Reported measurements

According to lab measurements, LiCl (Fm-3m, NaCl type, adiabatic, 299 K) has an elastic constant C11 of 48.99 GPa.

In the laboratory, CdIn2S4 (300 K) shows an elastic constant C11 of 121.5 GPa.

In the laboratory, Cd (P63/mmc, hcp, adiabatic, 300 K) shows an elastic constant C11 of 115.2 GPa.

According to lab measurements, SiO2 (quartz (trigonal), 298 K) has an elastic constant C11 of 86.8 GPa.

According to lab measurements, CaO (Fm-3m, B1, 295 K) has an elastic constant C11 of 226.2 GPa.

According to lab measurements, Nb (Im-3m, bcc, 298 K) has an elastic constant C11 of 246.2 GPa.

In the laboratory, Sc shows an elastic constant C11 of 95 GPa.

In the laboratory, Hg5Ga2Te8 (77 K) shows an elastic constant C11 of 49.7 GPa.

In the laboratory, KNbO3 (orthorhombic, constant electric field, 298 K) shows an elastic constant C11 of 224 GPa.

In the laboratory, HIO3 (α, constant electric field) shows an elastic constant C11 of 30.1 GPa.

According to lab measurements, Al2O3 (α (sapphire)) has an elastic constant C11 of 496 GPa.

In the laboratory, Ag3AsS3 (proustite, 293 K) shows an elastic constant C11 of 57 GPa.

According to lab measurements, SbSI (paraelectric (phase I), constant electric displacement, 295 K) has an elastic constant C11 of 30.9 GPa.

In the laboratory, Th (Fm-3m, α, fcc, adiabatic, 300 K) shows an elastic constant C11 of 75.3 GPa.

According to lab measurements, CdS has an elastic constant C11 of 81.6 GPa.

In the laboratory, Ni (Fm-3m, fcc, 298 K) shows an elastic constant C11 of 248.1 GPa.

According to lab measurements, InSb (F-43m, zinc blende) has an elastic constant C11 of 69.18 GPa.

In the laboratory, KBr (298 K) shows an elastic constant C11 of 34.68 GPa.

According to lab measurements, Al72Pd19.5Mn8.5 (icosahedral quasicrystal) has an elastic constant C11 of 211 GPa.